[measured] SrBi2Ta2O9 (film, typical approximate value, varies with thickness and electrodes): breakdown field = 1 MV/cm
[measured] GaN (film, avalanche, pn junction, reduced net doping NaNd/(Na+Nd) 1.5e16 cm-3, along c): breakdown field = 2.61 MV/cm
[measured] SiO2 (amorphous, film, LPCVD from SiH4+O2 at 450 C, contains H): breakdown field = 8 MV/cm
[measured] GaAs (F-43m, zincblende, approximate, 300 K): breakdown field = 0.35 MV/cm
[measured] Si3N4 (amorphous, film, glow discharge film from SiH4 + N2, deposited at 260 C): breakdown field = 5 MV/cm
[measured] AlN (film, partially crystalline film on GaN, grown by MOMBE, MIS structure): breakdown field = 1 MV/cm
[measured] SiC (P63mc, 4H): breakdown field = 2.2 MV/cm
[measured] BN (P63/mmc, hexagonal (h-BN), along c): breakdown field = 12 MV/cm
[measured] Al2O3 (film, thin film, thickness down to about 30 A): breakdown field = 23 MV/cm
[measured] GaAs (film, low-temperature MBE-grown, As-rich): breakdown field = 0.5 MV/cm
[measured] RbBr (static (DC) field): breakdown field = 0.58 MV/cm
[measured] Al2O3 (ceramic, 99.5% purity, 298 K): breakdown field = 0.18 MV/cm